Measured properties

- Si (double donor, neutral Te0, doped to solubility limit, for Te): defect level below the conduction band (measured) 0.2 eV
- CaS (2+ ground state, optical photoionization threshold, for Eu): defect level below the conduction band (measured) 2.3 eV